[measured] Pt (polycrystal, 293 K): longitudinal speed of sound = 4 km/s
[measured] SiO2 (quartz, average for zero-porosity isotropic aggregate): longitudinal speed of sound = 6.1 km/s
[measured] Zr0.92Y0.16O2.08 (Fm-3m, fluorite, Hill average of single-crystal elastic constants, 298 K): longitudinal speed of sound = 7.4 km/s
[measured] Be: longitudinal speed of sound = 13 km/s